Experiment gives C (carbolite I, hexagonal) a density of 1.46 g/cm³.
Experiments find that MgSiF6(H2O)6 (trigonal, 290.7 K) has a density of 1.788 g/cm³.
Experiments find that TiF3 (298 K) has a density of 2.98 g/cm³.
Experiments find that ZrC0.870 (ceramic, theoretical density, fully dense) has a density of 6.5 g/cm³.